Reported measurements

ZnS (zincblende, mineral, 273 K) | experimental | thermal conductivity 26 W/(m K)
MgCl2(H2O)6 (solid state) | experimental | thermal conductivity 0.69 W/(m K)